Measured properties

Researchers measured SnCl2(H2O)2 (for Sn) and found that its quadrupole splitting is 1.1 mm/s.
When FeZn13 (ζ, for Fe) is measured, the quadrupole splitting is 0.15 mm/s.